Reported measurements

compound, source, effective paramagnetic moment [μB]
"Gd1.2Mo6Se8 (R-3, polycrystal, Chevrel, for Gd)", experimental, 7.9
"VSe (P63/mmc, NiAs type, for V)", experimental, 4.1
Cs3NiO5 (for Ni), experimental, 2.9
"KWF6 (at room temperature, for W, 298 K)", experimental, 0.51
"TiOBr (FeOCl type, from susceptibility at 298 K, not Curie-Weiss fit, for Ti, 298 K)", experimental, 1
Na3RhF7 (for Rh), experimental, 1.7
HoRu2Si2 (for Ho), experimental, 11
"La0.5Sr1.5CoO4 (powder, K2NiF4 type, Curie-Weiss fit below 500 K, for Co)", experimental, 3
GdCu2 (for Gd), experimental, 8.4
"Ru(NH3)6Cl3 (for Ru, 90 K)", experimental, 1.8
"CsIrF6 (effective moment at 298 K, not Curie-Weiss fit, for Ir, 298 K)", experimental, 1.3
"Ce10Ru15Al75 (amorphous, Curie-Weiss fit above 30 K, nominal CeRu2Al10, for Ce)", experimental, 1.2
"Fe (little V added to suppress gamma phase, fit above 900 C, for Fe)", experimental, 3.1
Ho0.2Gd0.8Al2 (average per rare-earth atom), experimental, 8.4
"UOSe (P4/nmm, PbFCl type, Curie-Weiss fit below 300 K transition, for U)", experimental, 2.9
"ReI4 (nearly amorphous sample, for Re)", experimental, 0.9